Values from experiment

Experiments find that Al2O3 (R-3c, sapphire, visible) has a refractive index of 1.76.
Experiments find that InAs (film, at 3800 nm) has a refractive index of 3.4.
Experiments find that (UO2)2H2(SO4)3(H2O)5 (at 589 nm, least principal value) has a refractive index of 1.555.
Experiment gives Sr(NO3)2 (at 589 nm, cubic) a refractive index of 1.567.